Values from experiment

[measured] Si (for B, 973 to 1473 K): activation energy of diffusion = 3.7 eV